By experiment, one obtains for Ag6Ge10P12 (lattice part, approximate value, 300 K) a thermal conductivity of 1.2 W/(m K).
By experiment, one obtains for CaO (473 K) a thermal conductivity of 11.3 W/(m K).
Measurements on PbTe (polycrystal, 6.2e+18 carriers per cm³, n-type, pressed, total, approximate, 300 K) yield a thermal conductivity of 2.7 W/(m K).
By experiment, one obtains for La2Zr2O7 (ceramic, pyrochlore, approximate value, 473 K) a thermal conductivity of 1.94 W/(m K).
Measurements on Al2O3 (ceramic, typical matrix material value) yield a thermal conductivity of 30 W/(m K).
By experiment, one obtains for Zn (373 K) a thermal conductivity of 109 W/(m K).
By experiment, one obtains for Bi2Se3 (total, n-type) a thermal conductivity of 2.7 W/(m K).
By experiment, one obtains for MgO (ceramic, 1273 K) a thermal conductivity of 7.0943 W/(m K).
Measurements on Cu0.71Zn0.29 (brass, 70% Cu 30% Zn taken as weight percent) yield a thermal conductivity of 111 W/(m K).
By experiment, one obtains for LaCrO3 (ceramic, approximate typical value, dense, fine-grained, 1273 K) a thermal conductivity of 3.8 W/(m K).
By experiment, one obtains for Bi0.5Sb1.5Te3 (298 K) a thermal conductivity of 1.05 W/(m K).
Measurements on Si (n-type, bulk) yield a thermal conductivity of 145 W/(m K).
By experiment, one obtains for Y3Al5O12 (Ia-3d, ceramic, garnet, Nd-doped, about 1 at.%, 473 K) a thermal conductivity of 6.8 W/(m K).
Measurements on Eu (Im-3m, bcc) yield a thermal conductivity of 13 W/(m K).
Measurements on Se (red, 293 K) yield a thermal conductivity of 0.2 W/(m K).
By experiment, one obtains for Si (125 K) a thermal conductivity of 596 W/(m K).